Reported measurements

composition & method & superconducting temperature [K] \\
\hline
YBa2Cu3O6.6 (approximate, plateau value) & experiment & 60 \\
Bi1.80Pb0.38Sr2.01CuO6 (underdoped, oxygen content 6-delta) & experiment & 18 \\
Tl2Ba2Ca2Cu3O10 (Tl-2223) & experiment & 127 \\
Na0.28K0.08(H2O)1.33CoO2 (fully hydrated, onset, water content about 1.33) & experiment & 4.5 \\